Reported measurements

According to lab measurements, InP has an electron mobility of 5200 cm²/(V s). According to lab measurements, Fe0.58Cu0.42Cr2S4 (Fd-3m, 2.5e+20 carriers per cm³, spinel, Hall, 300 K) has an electron mobility of 1.3 cm²/(V s). According to lab measurements, In0.53Ga0.47As (300 K) has an electron mobility of 12000 cm²/(V s). According to lab measurements, Si (pure, lattice-scattering limited, 300 K) has an electron mobility of 1350 cm²/(V s). In the laboratory, ZnO (film, 1.9e+18 carriers per cm³, n-type, epitaxial on sapphire, deposited at 600 C, in the basal plane, Hall, 300 K) shows an electron mobility of 23.9 cm²/(V s). In the laboratory, C (Fd-3m, diamond, light doping, 1e14 cm-3, 298 K) shows an electron mobility of 2200 cm²/(V s). According to lab measurements, InP (2.4e+18 carriers per cm³, n-type, Ge-doped, 297 K) has an electron mobility of 1420 cm²/(V s). According to lab measurements, GaAs (film, 4.7e+15 carriers per cm³, n-type, unintentionally doped, (111) epitaxial on Czochralski spinel, Hall) has an electron mobility of 4200 cm²/(V s). According to lab measurements, CdS0.68Te0.32 (film, n-type, co-sputtered, Hall) has an electron mobility of 1.76 cm²/(V s). In the laboratory, In2O3 (film, 2e+20 carriers per cm³, 3 at.% Mo-doped, spray pyrolysis, annealed 450 C 2 h, Hall) shows an electron mobility of 22.38 cm²/(V s). According to lab measurements, In2O3 (film, 2e+20 carriers per cm³, undoped, pulsed laser deposited at 350 C, Hall) has an electron mobility of 25 cm²/(V s). In the laboratory, InAs (approximate value, 300 K) shows an electron mobility of 33000 cm²/(V s). In the laboratory, ZnO (film, 1.4e+21 carriers per cm³, Ga-doped, APCVD film) shows an electron mobility of 29 cm²/(V s). According to lab measurements, Ga0.5In0.5As (film, ordered (GaAs)2(InAs)2 monolayer superlattice, about 0.6 um thick, on InP, Hall, 77 K) has an electron mobility of 30000 cm²/(V s). According to lab measurements, Ga2O3 (film, β, homoepitaxial MOCVD film, 54 K) has an electron mobility of 3481 cm²/(V s). In the laboratory, InP (F-43m, zincblende, semi-insulating, Fe about 1e15 cm-3, annealed at 900 C) shows an electron mobility of 4000 cm²/(V s). In the laboratory, Ag2S (β, n-type) shows an electron mobility of 160 cm²/(V s). In the laboratory, GaAs (doped n-type, plasma frequency 533 cm-1, Hall) shows an electron mobility of 2360 cm²/(V s). According to lab measurements, GaN (film, on 6H-SiC with AlN nucleation layer, 298 K) has an electron mobility of 876 cm²/(V s). According to lab measurements, BaTiO3 (reduced, polydomain, Verneuil grown, Hall, 298 K) has an electron mobility of 0.6 cm²/(V s). According to lab measurements, Ga2O3 (C2/m, film, 3.2e+17 carriers per cm³, β, Sn-doped, PLD homoepitaxial on (010), grown at 550 °C, Hall) has an electron mobility of 4 cm²/(V s). In the laboratory, Ba7.98Ga15.81Cu0.06Sn30.18 (I-43m, 3.9e+19 carriers per cm³, type-VIII clathrate, n-type, Sn flux, Hall, 300 K) shows an electron mobility of 57.4 cm²/(V s). According to lab measurements, ZnO (approximate, hydrothermally grown, resistivity about 10 ohm cm, 298 K) has an electron mobility of 100 cm²/(V s). According to lab measurements, InP (film, 2e+16 carriers per cm³, n-type, MBE-grown, approximate, 298 K) has an electron mobility of 3000 cm²/(V s). In the laboratory, GaAs (film, 4e+16 carriers per cm³, n-type, MOCVD, V/III 4, 300 K) shows an electron mobility of 1952 cm²/(V s). According to lab measurements, In1.994Ti0.006O3 (film, 7e+19 carriers per cm³, epitaxial, Ti-doped n-type, Hall) has an electron mobility of 124 cm²/(V s). In the laboratory, SnSe (polycrystal, 2.2e+15 carriers per cm³, n-type, 1% Sb-doped, sintered nanostructured, 300 K) shows an electron mobility of 35.57 cm²/(V s). In the laboratory, GaAs (F-43m, zincblende, varies with doping density, 300 K) shows an electron mobility of 6500 cm²/(V s). In the laboratory, SnO2 (bulk, approximate value) shows an electron mobility of 250 cm²/(V s). According to lab measurements, Sn (Fd-3m, gray tin, 293 K) has an electron mobility of 2000 cm²/(V s). According to lab measurements, GaAs (low field, from velocity-field curve, 300 K) has an electron mobility of 8500 cm²/(V s). In the laboratory, ZnO (film, 1.4e+21 carriers per cm³, heavily Ga-doped, 1.7-6.1%, Hall) shows an electron mobility of 35.9 cm²/(V s).